Al2O3 (film, at 2000 nm, coating material, approximate wavelength (near infrared)) was studied experimentally, and its refractive index equals 1.6.
KB5O8(H2O)4 (at 600 nm, middle principal value) was studied experimentally, and its refractive index equals 1.4.
Ca2V6O17(H2O)11 (at 589 nm, pascoite, greatest principal value) was studied experimentally, and its refractive index equals 1.8.
CuCl2(H2O)2 (at 589 nm, orthorhombic, single value) was studied experimentally, and its refractive index equals 1.7.
As measured, NaCl (at 656.3 nm) is found to have a refractive index of 1.5.
As measured, FeOOH (Pnma, at 671 nm, α, goethite, greatest principal value) is found to have a refractive index of 2.4.
RbI (at 10000 nm) was studied experimentally, and its refractive index equals 1.6.
As measured, Al2SiO5 (at 589 nm, andalusite, greatest principal value) is found to have a refractive index of 1.6.